| formula | heat capacity [J/(mol K)], lab-measured |
|---|---|
| Na (298 K) | 28 |
| CaF2 (300 K) | 70 |
| MgF2 (at 273 or 293 K) | 60 |
| Re | 25 |
| MnAs (ferromagnetic state, below the transition, 301 K) | 66 |
| TiO2 (P42/mnm, rutile, 97.9% pure sample, 298.15 K) | 56 |
| SiC (293 K) | 29 |
| S (mean over 0-100 C, 273 to 373 K) | 22 |